Laboratory data

- GaN (hexagonal, 298 K): electron mobility (experimental) 900 cm²/(V s)
- InSb (F-43m, zincblende, 300 K): electron mobility (experimental) 90000 cm²/(V s)
- In0.5Ga0.5P: electron mobility (experimental) 3300 cm²/(V s)
- AlSb (impurity concentration 1e18 cm-3, 300 K): electron mobility (experimental) 70 cm²/(V s)
- CdTe (298 K): electron mobility (experimental) 1000 cm²/(V s)
- Hg0.775Cd0.225Te (F-43m, zincblende, 77 K): electron mobility (experimental) 100000 cm²/(V s)
- InSb (boat grown, est. impurities 4e14 cm-3, 77 K): electron mobility (experimental) 620000 cm²/(V s)
- ScN (2.3e+20 carriers per cm³, n-type, before annealing in Mg vapour, Hall): electron mobility (experimental) 19 cm²/(V s)
- SnO2 (natural crystal, n-type, approximate, Hall, 298 K): electron mobility (experimental) 40 cm²/(V s)
- MnO (conduction in Mn 4s band, 1273 K): electron mobility (experimental) 10 cm²/(V s)
- ZnO (film, 1.4e+18 carriers per cm³, n-type, grown at 0.1 mTorr oxygen on sapphire, Hall, 80 K): electron mobility (experimental) 24 cm²/(V s)
- PbTe (approximate value, 298 K): electron mobility (experimental) 1700 cm²/(V s)